Laboratory data

Experiments find that Eu2GeS4 (monoclinic) has a unit cell of a = 6.638 Å.

Experiment gives Ag2S (argentite) a unit cell of a = 4.91 Å.

Experiments find that CoPt (Fm-3m, disordered fcc) has a unit cell of a = 3.75 Å.

Experiments find that PuNi2 (Fd-3m, MgCu2 type) has a unit cell of a = 7.15 Å.

Experiment gives GaPO4 (trigonal) a unit cell of a = 4.87 Å, c = 11.05 Å.

Experiments find that SnTe (Fm-3m, rock-salt, 300 K) has a unit cell of a = 6.33 Å.

Experiment gives Mg6Si4O10(OH)8 (chrysotile) a unit cell of a = 5.34 Å, b = 9.2 Å, c = 14.65 Å.

Experiment gives Fe3Al (Im-3m, A2, disordered) a unit cell of a = 2.911 Å.

Experiments find that (NH4)2SiF6 (J1_6 type) has a unit cell of a = 5.77 Å, c = 4.78 Å.

Experiment gives TiH2 (cubic, 300 K) a unit cell of a = 4.475 Å.

Experiment gives Be (P63/mmc, hcp, 298 K) a unit cell of a = 2.273 Å, c = 3.602 Å.

Experiments find that Na6Sn2S7 has a unit cell of a = 9.395 Å, b = 10.719 Å, c = 15.671 Å.

Experiment gives WF6 (cubic) a unit cell of a = 6.28 Å.

Experiment gives VB2 (P6/mmm, AlB2 type) a unit cell of a = 3.001 Å, c = 3.061 Å.

Experiment gives Na (4.2 K) a unit cell of a = 4.22 Å.

Experiments find that Nb3Sn (Pm-3n, A15, cubic, stoichiometric, 298 K) has a unit cell of a = 5.293 Å.

Experiment gives VBe12 a unit cell of a = 7.251 Å, c = 4.186 Å.

Experiments find that KIO3 (E2_1 (perovskite type), listed as cubic) has a unit cell of a = 4.47 Å.

Experiment gives Na3AsS4(H2O)8 (monoclinic) a unit cell of a = 13.71 Å, b = 12.68 Å, c = 8.69 Å.

Experiments find that Ca (α cF4) has a unit cell of a = 5.582 Å.

Experiments find that Tb2Co7B3 (P6/mmm, 298 K) has a unit cell of a = 5.057 Å.

Experiment gives AlN (film, epitaxial on Si(111), 0 PMOCVD cycles) a unit cell of a = 3.15 Å, c = 4.96 Å.

Experiment gives ZnTe a unit cell of a = 6.105 Å.

Experiment gives TiRhSn (F-43m, MgAgAs type) a unit cell of a = 6.11 Å.

Experiment gives Al71Ni16Co13 (decagonal quasicrystal, S1 superstructure, rounded period along tenfold axis, along c) a unit cell of c = 8 Å.

Experiment gives Se2.9S5.1 (γ-sulphur type) a unit cell of a = 8.578 Å, b = 13.386 Å, c = 9.368 Å.

Experiments find that LaOF (powder, α (cubic), 1173 K) has a unit cell of a = 5.851 Å.

Experiments find that Ca2FeO3.5 (layered brownmillerite) has a unit cell of a = 14.768 Å, b = 13.724 Å, c = 12.2 Å.

Experiment gives NaBe4SbO7 (swedenborgite) a unit cell of a = 5.47 Å.

Experiment gives Ca10(PO4)6(OH)0.8(CO3)0.6 (apatite) a unit cell of a = 9.537 Å, c = 6.863 Å.

Experiments find that Ho (P63/mmc, hcp, 293 K) has a unit cell of a = 3.564 Å, c = 5.631 Å.

Experiment gives Na2Al2Ge6O16 (I4/m, hollandite type, high-pressure phase) a unit cell of a = 9.648 Å, c = 2.856 Å.